Reported measurements

Measurements on Li2TiO3 (β) yield a unit cell of a = 5.06 Å, b = 8.79 Å, c = 9.75 Å. By experiment, one obtains for LiTlF4 (I41/a, scheelite) a unit cell of a = 5.12 Å, c = 10.63 Å. Measurements on Ti3AuH (Pm-3n, Cr3Si type) yield a unit cell of a = 5.15 Å. Measurements on Zr5Al3 (P63/mcm, Mn5Si3 type) yield a unit cell of a = 8.18 Å, c = 5.7 Å. Measurements on Mo0.35Re0.65 (P42/mnm, D8b) yield a unit cell of a = 9.57 Å, c = 4.97 Å. Measurements on EuTiO2.85H0.15 (cubic perovskite) yield a unit cell of a = 3.91 Å. By experiment, one obtains for Mn0.162Ag0.838 (annealed and air-quenched solid solution, 297 K) a unit cell of a = 4.09 Å. By experiment, one obtains for NaGdTiO4 (tetragonal) a unit cell of a = 3.77 Å, c = 12.46 Å. By experiment, one obtains for NH4HS (tetragonal) a unit cell of a = 6.01 Å, c = 4.01 Å. By experiment, one obtains for Pr (Im-3m, β, bcc, high-temperature phase) a unit cell of a = 4.13 Å. Measurements on CdSe (cubic) yield a unit cell of a = 6.07 Å. Measurements on SnO2 (P42/mnm, rutile) yield a unit cell of a = 4.74 Å, c = 3.19 Å. By experiment, one obtains for Be (Im-3m, bcc (A2), 1573 K) a unit cell of a = 2.55 Å. Measurements on OsP4 (r (CdP4 type), 298 K) yield a unit cell of a = 4.69 Å, b = 4.68 Å, c = 7.1 Å. Measurements on Al3Sc (cubic) yield a unit cell of a = 4.1 Å. Measurements on IrB0.9 (P-6m2, WC type, high-temperature) yield a unit cell of a = 2.81 Å, c = 2.82 Å. Measurements on Fe21Mo2C6 (Fm-3m, Cr23C6 type, approximate composition) yield a unit cell of a = 10.63 Å. Measurements on KIO3 (perovskite (E2_1), indexed as cubic perovskite type) yield a unit cell of a = 4.47 Å. Measurements on Mg0.25Mn0.75Fe2O4 (Fd-3m, spinel) yield a unit cell of a = 8.48 Å. By experiment, one obtains for PbO (P4/nmm, red, B10 type) a unit cell of a = 3.99 Å, c = 5.02 Å. Measurements on Sc (P63/mmc, hcp, 293 K) yield a unit cell of a = 3.31 Å, c = 5.27 Å. Measurements on Eu4Ti3O10 (Sr4Ti3O10 type) yield a unit cell of a = 3.9 Å, c = 28.1 Å. Measurements on NbO (defective NaCl-type structure) yield a unit cell of a = 4.21 Å. By experiment, one obtains for SiO2 (P41212, α-cristobalite) a unit cell of a = 4.97 Å, c = 6.92 Å. By experiment, one obtains for FeTiH1.40 (β2 (orthorhombic)) a unit cell of a = 3.09 Å, b = 4.51 Å, c = 4.39 Å. By experiment, one obtains for FeSb2 (orthorhombic) a unit cell of a = 5.83 Å, b = 6.53 Å, c = 3.19 Å. By experiment, one obtains for NiBi (P63/mmc, anti-NiAs type, 298 K) a unit cell of a = 4.07 Å, c = 5.33 Å. Measurements on WC (δ-WC, hexagonal, 298 K) yield a unit cell of a = 2.91 Å, c = 2.84 Å. By experiment, one obtains for H3PMo12O40(H2O)30 (Fd-3m, cubic, structure type B) a unit cell of a = 23.15 Å. By experiment, one obtains for Rb3Yb2Br9 (R-3c, powder, Cs3Tl2Cl9 type) a unit cell of a = 13.34 Å, c = 19.14 Å. Measurements on GdFeC (hexagonal) yield a unit cell of a = 9.12 Å, c = 5.97 Å. By experiment, one obtains for Nb (Im-3m, bcc) a unit cell of a = 3.3 Å.